As measured, CdSe (bulk (large) crystals) is found to have a band gap of 1.7 eV. As measured, SiC (F-43m, 3C, indirect, exciton energy gap (exciton binding energy not added), low temperature, optical absorption and luminescence) is found to have a band gap of 2.39 eV. As measured, GaP (indirect (apparently), absorption edge, optical absorption) is found to have a band gap of 2.2 eV. As measured, ZnS (hexagonal (C6v), direct) is found to have a band gap of 3.91 eV. Bi2O3 (β) was studied experimentally, and its band gap equals 2.58 eV. As measured, ZnS (zincblende) is found to have a band gap of 3.6 eV. Hg0.32Cd0.68Se (F-43m, zincblende, 4.2 K) was studied experimentally, and its band gap equals 1.03 eV. GaAs (semi-insulating, as-grown LEC, 1.4 K) was studied experimentally, and its band gap equals 1.52 eV.